Laboratory data

CaAl2O4(H2O)10 | measured | density 1.72 g/cm³
InCl (cubic) | measured | density 4.19 g/cm³
SiO2 (hexagonal quartz-like) | measured | density 2.65 g/cm³
Sn (grey tin (α)) | measured | density 5.76 g/cm³
KAlSi3O8 (potassium feldspar) | measured | density 2.56 g/cm³
SiO2 (amorphous, film, LPCVD from SiCl2H2 + N2O at 900 C, contains Cl) | measured | density 2.2 g/cm³
Ca2Pb3(AsO4)3Cl (P63/m, hedyphane, specific gravity, natural mineral) | measured | density 5.82 g/cm³
C (Fd-3m, film, diamond, CVD film, 60-170 um thick, 296 K) | measured | density 3.52 g/cm³
Bi2S3 (bismuthinite) | measured | density 6.8 g/cm³
Zn(AsO3OH)(H2O) (P-1, koritnigite, calculated from X-ray cell) | measured | density 3.56 g/cm³
MnSO4(H2O)7 (P21/c) | measured | density 1.846 g/cm³
SrF2 (theoretical full density) | measured | density 4.24 g/cm³
ThTe3 (monoclinic) | measured | density 7.4 g/cm³
Sb (metallic) | measured | density 6.684 g/cm³
NbC (fcc) | measured | density 7.788 g/cm³
Na (195 K) | measured | density 0.991 g/cm³